Measured properties

## Zr (purity at least 99.9%, 1400 K)
Measured results
thermal conductivity: 0.275 W/(cm K)

## Cu2GeTe3 (with excess Ge, 300 K)
Measured results
thermal conductivity: 0.13 W/(cm K)

## Ti
Measured results
thermal conductivity: 0.2 W/(cm K)

## KH2AsO4 (tetragonal, along c, 195.9 K)
Measured results
thermal conductivity: 0.0177 W/(cm K)

## Al6Si2O13 (ceramic, mullite, 673 K)
Measured results
thermal conductivity: 0.046 W/(cm K)

## B12As2 (rhombohedral, 390 K)
Measured results
thermal conductivity: 0.92 W/(cm K)

## W (Im-3m, bcc, 298 K)
Measured results
thermal conductivity: 1.7 W/(cm K)

## Na0.804WO3 (first run, along [100], 680 K)
Measured results
thermal conductivity: 0.218 W/(cm K)